Measured properties

CaAl2Si2O8 (at 589 nm, anorthite, triclinic, least principal value) | experimental | refractive index 1.6
Ca2Zn(AsO4)2(H2O)2 (P21/c, at 589 nm, zincroselite, middle principal value) | experimental | refractive index 1.7
MgF2 (P42/mnm, at 589 nm, sellaite, along c) | experimental | refractive index 1.4
SnO2 (P42/mnm, rutile, approximate) | experimental | refractive index 2
InAs0.8P0.2 (at 5000 nm) | experimental | refractive index 3.4
Al2O3 (R-3c, sapphire) | experimental | refractive index 1.7
Na2B4O7(H2O)10 (at 589 nm, borax, least principal value) | experimental | refractive index 1.4
Al2O3 (R-3c, at 589 nm, corundum, mean of the principal indices) | experimental | refractive index 1.8
Al7(BO3)(SiO4)3O3 (at 589 nm, dumortierite, natural red-brown gem, least principal value) | experimental | refractive index 1.7
K2Zn(SO4)2(H2O)6 (at 431 nm, middle principal value) | experimental | refractive index 1.5
TiO2 (I41/amd, anatase, mean index) | experimental | refractive index 2.5
KYb(WO4)2 (C2/c, at 633 nm, monoclinic, middle principal value) | experimental | refractive index 2.1
LiAlSiO4 (at 589 nm, hexagonal scalenohedral, in the basal plane) | experimental | refractive index 1.6
Be3Al2Si6O18 (P6/mcc, at 589 nm, beryl, colourless, along c) | experimental | refractive index 1.6
PbWO4 | experimental | refractive index 2.2
NaF (at 300 nm) | experimental | refractive index 1.3